[experimental] CsH2AsO4 (tetragonal, r63): Pockels coefficient = 18.6 pm/V
[experimental] RbTiOPO4 (orthorhombic, r23): Pockels coefficient = 12.5 pm/V
[experimental] KNbO3 (at 633 nm, r51): Pockels coefficient = 105 pm/V
[experimental] RbTiOPO4 (r13): Pockels coefficient = 10.6 pm/V